Laboratory data

Pt (99.9% pure, annealed, residual resistivity ratio 34, 800 K) | measured | resistivity 30 μΩ cm
C16Br2 (conductivity, in the basal plane, 298 K) | measured | resistivity 4.5 μΩ cm